composition	Néel temperature (measured) [K]
LaFeAsO	140
Mn0.75Co0.25O	165
Pb2FeNbO6 (perovskite, second magnetic transition at 12 K)	143
Tb0.3Y0.7Ag (cubic, approximate, finite magnetic correlation range)	36
Ta2Mn4O9 (P-3c1, trigonal)	103
Eu (Im-3m, bcc)	89
Cu3Nb2O8	26
PrNi2B2C (weak ferromagnetism reported from 4 to 15 K)	4